Laboratory data

| compound | work function [eV], lab-measured |
|---|---|
| W ((112) face) | 4.65 |
| Cd | 4.22 |